{"formula": "Ti (alpha, for Ni, along c, 877 to 1100 K)", "source": "measured", "activation energy of diffusion [kJ/mol]": 137}
{"formula": "TiAl (P4/mmm, L1_0, for Co)", "source": "measured", "activation energy of diffusion [kJ/mol]": 318}
{"formula": "NaAlSiO4 (powder, nepheline, in CO2, for O, 1273 to 1573 K)", "source": "measured", "activation energy of diffusion [kJ/mol]": 104.6}
{"formula": "Al2O3 (for O)", "source": "measured", "activation energy of diffusion [kJ/mol]": 460}
{"formula": "Al0.469Li0.531 (polycrystal, for Li, 300 to 419 K)", "source": "measured", "activation energy of diffusion [kJ/mol]": 8.4}
{"formula": "K2Mg2(SO4)3 (langbeinite, 4He, for He)", "source": "measured", "activation energy of diffusion [kJ/mol]": 126}
{"formula": "NiAl (Pm-3m, B2, for Ni)", "source": "measured", "activation energy of diffusion [kJ/mol]": 291}
{"formula": "Fe (α, ferromagnetic range, for Fe)", "source": "measured", "activation energy of diffusion [kJ/mol]": 251}
{"formula": "Ni0.76Al0.24 (ordered Ni3Al, interdiffusion, Boltzmann-Matano, for Al)", "source": "measured", "activation energy of diffusion [kJ/mol]": 276}
{"formula": "ZnS (F-43m, sphalerite, for Zn)", "source": "measured", "activation energy of diffusion [kJ/mol]": 145}
{"formula": "Nb (for Ta, 1376 to 2346 K)", "source": "measured", "activation energy of diffusion [kJ/mol]": 415}
{"formula": "UO2.063 (for O, 590 to 873 K)", "source": "measured", "activation energy of diffusion [kJ/mol]": 124.3}
{"formula": "Ca5(PO4)3Cl (chlorapatite, radiogenic 4He, natural meteoritic sample, for He)", "source": "measured", "activation energy of diffusion [kJ/mol]": 138}
{"formula": "Co0.8Ni0.2 (polycrystal, ferromagnetic region, for Co, 1118 to 1321 K)", "source": "measured", "activation energy of diffusion [kJ/mol]": 307.7}
{"formula": "NiO (for Cr, 1373 to 1523 K)", "source": "measured", "activation energy of diffusion [kJ/mol]": 197}
{"formula": "Al0.999Mg0.001 (interdiffusion, for Mg, 668 to 808 K)", "source": "measured", "activation energy of diffusion [kJ/mol]": 111}
{"formula": "Ni (for C)", "source": "measured", "activation energy of diffusion [kJ/mol]": 142}
{"formula": "KCl (for Cl)", "source": "measured", "activation energy of diffusion [kJ/mol]": 193}
{"formula": "Ag (for Ag)", "source": "measured", "activation energy of diffusion [kJ/mol]": 174}
{"formula": "Fe (Im-3m, α (bcc), for W)", "source": "measured", "activation energy of diffusion [kJ/mol]": 293}
{"formula": "Sc2O3 (for O, 1379 to 1571 K)", "source": "measured", "activation energy of diffusion [kJ/mol]": 160}
{"formula": "Nb (polycrystal, for Co, 1834 to 2325 K)", "source": "measured", "activation energy of diffusion [kJ/mol]": 295.2}
{"formula": "Ti (polycrystal, β, second term (Q2) of two-exponential fit, for Ni, 1203 to 1923 K)", "source": "measured", "activation energy of diffusion [kJ/mol]": 123.9}
{"formula": "CaAl2Si2O8 (anorthite, Sr-Ca interdiffusion, An93Ab6, in air, for Sr, along perpendicular to (010), 998 to 1348 K)", "source": "measured", "activation energy of diffusion [kJ/mol]": 329.7}